Bi2O3 (ω) | measured | unit cell a = 7.269 Å, b = 8.639 Å
Sr0.25Ba0.75Nb2O6 (tetragonal tungsten bronze, 298 K) | measured | unit cell a = 12.48 Å, c = 3.98 Å
CuS (P63/mmc, covellite) | measured | unit cell a = 3.8 Å, c = 16.36 Å
CaSi (CrB type) | measured | unit cell a = 4.56 Å, b = 10.731 Å, c = 3.89 Å